formula & method & static permittivity \\
\hline
CaF2 (Fm-3m, fluorite, at 2 MHz, 293 K) & experiment & 6.8 \\
B (at 0.5 MHz) & experiment & 13 \\
RbCl (at 1 kHz, 293 K) & experiment & 4.9 \\
Na0.5K0.5NbO3 (ceramic, orthorhombic perovskite, approximate value) & experiment & 225 \\